Measured properties

compound, source, melting point [°C]
BBr3 (P63), lab-measured, -46
CrS, lab-measured, 1560
B9H15 (n-isomer), lab-measured, 2.6
UAl3 (incongruent), lab-measured, 1320
P4S3, lab-measured, 172.5
Pd (fcc), lab-measured, 1554
SbF3 (orthorhombic), lab-measured, 292
AgNO3, lab-measured, 209
Nb4Si (incongruent), lab-measured, 1950
"GeS2 (orthorhombic, in sealed ampoules)", lab-measured, 825
FeBe2, lab-measured, 1483
"Ni (approximate, rounded value)", lab-measured, 1450
EuB6, lab-measured, 2500
Re (cph), lab-measured, 3186
RuO4 (yellow form), lab-measured, 25.5
"Co (Fm-3m, fcc)", lab-measured, 1480